{"formula": "Ni (polycrystal, nanocrystalline electrodeposit, grain size 30 nm)", "source": "experimental", "Young's modulus [GPa]": 215.2}
{"formula": "Zr70Al10Ni20 (amorphous, bulk metallic glass)", "source": "experimental", "Young's modulus [GPa]": 61}
{"formula": "Ta (1273 K)", "source": "experimental", "Young's modulus [GPa]": 156.91}
{"formula": "Fe0.6Co0.4 (nominal 40% Co)", "source": "experimental", "Young's modulus [GPa]": 230}